SiO2 (amorphous, film, visible range, approximate) was studied experimentally, and its refractive index equals 1.46.

As measured, YVO4 (at 1064 nm, tetragonal, along c) is found to have a refractive index of 2.17.

Rb (at 488 nm) was studied experimentally, and its refractive index equals 0.107.

PbSO4 (at 656.3 nm, anglesite, C line, least principal value, 293 K) was studied experimentally, and its refractive index equals 1.8698.

LiInS2 (at 10000 nm, along a) was studied experimentally, and its refractive index equals 2.0666.

Mg3B7O13Cl (at 589 nm, boracite, birefringent, single value) was studied experimentally, and its refractive index equals 1.66.

As measured, NaAlSi3O8 (at 589 nm, low albite, average for natural mineral, middle principal value) is found to have a refractive index of 1.531.

As measured, KHF2 (at 589 nm, in the basal plane) is found to have a refractive index of 1.354.

LiNbO3 (n_infinity, electronic long-wavelength limit, in the basal plane) was studied experimentally, and its refractive index equals 2.214.

Ge25Se75 (amorphous, film, at 1550 nm, thermally evaporated film) was studied experimentally, and its refractive index equals 2.352.

As measured, TiO2 (P42/mnm, at 589 nm, rutile, natural crystal, relative to air, along c) is found to have a refractive index of 2.9029.

As measured, Sb2S3 (at 550 nm, thin-film databook value) is found to have a refractive index of 3.01.

CsI (long-wavelength electronic limit n_inf, extrapolated) was studied experimentally, and its refractive index equals 1.743.

As measured, Ca2Al2FeOH(SiO4)3 (at 589 nm, epidote, least principal value) is found to have a refractive index of 1.733.

As measured, Bi3.15Nd0.85Ti3O12 (film, at 800 nm) is found to have a refractive index of 2.36.

KFe(SO4)2(H2O) (P21/m, at 589 nm, krausite, least principal value) was studied experimentally, and its refractive index equals 1.588.